The conduction band of Sr2ZnGe2OS6 lies about 3.3 eV above its valence band.

For chromium germanium carbide, the bandgap is zero.